Experiment gives KNa3Si4Al4O16 (P63, at 589 nm, nepheline, along c) a refractive index of 1.5.

Experiment gives BeAl2O4 (at 800 nm, alexandrite, lightly Cr-doped, along a) a refractive index of 1.7.

Experiments find that Cs2ZnCl4 (at 589 nm, greatest principal value) has a refractive index of 1.6.

Experiment gives Al2Be3Si6O18 (at 589 nm, beryl, synthetic emerald) a refractive index of 1.6.

Experiment gives FeF3 (at 589 nm, middle principal value) a refractive index of 1.5.

Experiments find that K2FeCl5(H2O) (Pnma, at 589 nm, erythrosiderite, middle principal value) has a refractive index of 1.8.

Experiment gives SiO2 (at 589 nm, tridymite, orthorhombic, natural, greatest principal value) a refractive index of 1.5.

Experiment gives Re (at 2000 nm, bulk) a refractive index of 6.

Experiment gives SnO2 (P42/mnm, at 653 nm, cassiterite, in the basal plane) a refractive index of 2.

Experiment gives Ca2Fe5Si8O22(OH)2 (at 589 nm, ferroactinolite, anisotropic crystal) a refractive index of 1.7.

Experiment gives Sb2O3 (cubic) a refractive index of 2.1.

Experiments find that Cu2Cl(OH)3 (at 589 nm, atacamite) has a refractive index of 1.9.

Experiment gives Y3Al5O12 (0.725% Nd-doped, 298 K) a refractive index of 1.8.

Experiment gives MgCO3 (R-3c, at 589 nm, magnesite, least principal value) a refractive index of 1.5.

Experiment gives GaAs (static (long-wavelength) value) a refractive index of 3.3.

Experiments find that CsH2AsO4 (at 347.2 nm, along c, 298 K) has a refractive index of 1.6.

Experiments find that AgBr (mid-IR optics) has a refractive index of 2.2.

Experiments find that MgCO3 (at 589 nm, along c) has a refractive index of 1.5.

Experiments find that KH2PO4 (at 632.816 nm, tetragonal, in the basal plane) has a refractive index of 1.5.

Experiments find that ZrO2 (film, oxygen-ion-assisted deposition on heated substrate) has a refractive index of 2.2.

Experiment gives H4Ca(TeO3)3 (at 589 nm, carlfriesite, greatest principal value) a refractive index of 2.2.

Experiment gives Be2SiO4 (R-3, at 480 nm, phenakite, relative to air, along c) a refractive index of 1.7.

Experiment gives GaAs (at 800 nm) a refractive index of 3.7.

Experiments find that AlPO4(H2O)2 (at 589 nm, variscite, greatest principal value) has a refractive index of 1.6.